Measured properties

- Bi0.8Ca0.2FeO2.9 (ceramic, 298 K): magnetic order (experimental) antiferromagnetic
- NpSb: magnetic order (experimental) antiferromagnetic
- Ba2FeReO6 (B-site ordered perovskite): magnetic order (experimental) ferrimagnetic
- KFe3(SO4)2(OH)6 (R-3m, jarosite): magnetic order (experimental) antiferromagnetic
- MnCoSi (helical): magnetic order (experimental) antiferromagnetic
- NdMn0.42Ge2 (Cmcm, CeNiSi2 type): magnetic order (experimental) antiferromagnetic
- CeMnNi4: magnetic order (experimental) ferromagnetic
- PrCrO3 (orthorhombic): magnetic order (experimental) antiferromagnetic